{"formula": "Cu0.92Be0.08 (for Be, 1073 K)", "source": "experimental", "diffusion prefactor D0 [cm²/s]": 0.033}
{"formula": "Zr (P63/mmc, α (hcp), for O)", "source": "experimental", "diffusion prefactor D0 [cm²/s]": 2.35}
{"formula": "SiO2 (amorphous, film, B2O3 vapour source, Ar, surface concentration 1.5E19-3E20 cm-3, for B, 1323 to 1523 K)", "source": "experimental", "diffusion prefactor D0 [cm²/s]": 0.062}
{"formula": "Si (interstitial Fe, for Fe, 273 to 1343 K)", "source": "experimental", "diffusion prefactor D0 [cm²/s]": 0.0011}
{"formula": "Co (polycrystal, ferromagnetic, for Ni, 1045 to 1321 K)", "source": "experimental", "diffusion prefactor D0 [cm²/s]": 0.34}
{"formula": "Pd (for H)", "source": "experimental", "diffusion prefactor D0 [cm²/s]": 0.0057}
{"formula": "Zr0.9815Sn0.0185 (for Zr, 1013 to 1100 K)", "source": "experimental", "diffusion prefactor D0 [cm²/s]": 2100}
{"formula": "Ti (β, chemical diffusion, for H, 873 to 1273 K)", "source": "experimental", "diffusion prefactor D0 [cm²/s]": 0.00195}
{"formula": "CdSe (saturated Cd pressure, for Cd, 873 to 1173 K)", "source": "experimental", "diffusion prefactor D0 [cm²/s]": 0.063}
{"formula": "Si (polycrystal, bulk (in-grain) diffusion in polysilicon, furnace anneal, for Sb, 1323 to 1423 K)", "source": "experimental", "diffusion prefactor D0 [cm²/s]": 13.6}
{"formula": "Ta (volume diffusion, Nb-95 tracer, for Nb, 1273 to 2773 K)", "source": "experimental", "diffusion prefactor D0 [cm²/s]": 0.36}
{"formula": "ZnSe (for Se, 1273 to 1323 K)", "source": "experimental", "diffusion prefactor D0 [cm²/s]": 0.23}
{"formula": "Ti (dilute, for Ni)", "source": "experimental", "diffusion prefactor D0 [cm²/s]": 0.056}
{"formula": "Si (intrinsic Si, neutral-vacancy component, for Ga)", "source": "experimental", "diffusion prefactor D0 [cm²/s]": 0.374}
{"formula": "Ti (polycrystal, beta, low-energy term of two-exponential fit, for Mo, 1173 to 1873 K)", "source": "experimental", "diffusion prefactor D0 [cm²/s]": 0.008}
{"formula": "PbSe (Fm-3m, rock-salt, for Sb, 923 to 1123 K)", "source": "experimental", "diffusion prefactor D0 [cm²/s]": 0.34}